compound, source, cohesive energy [kcal/mol]
"Ta (enthalpy of formation of gaseous atoms at 298 K, 298 K)", experimental, 187
"Zr (sublimation enthalpy to monatomic gas at 298 K, 298 K)", experimental, 146
Ru (298 K), experimental, 155.8
"C (graphite, enthalpy of atomization at 300 K, 300 K)", experimental, 170
"Nb (sublimation enthalpy at 298 K, 298 K)", experimental, 185
"Ca (heat of sublimation, 298 K)", experimental, 45.9
"Zn (P63/mmc, hcp, latent heat of sublimation)", experimental, 30
"C (Fd-3m, diamond, 298 K)", experimental, 170.8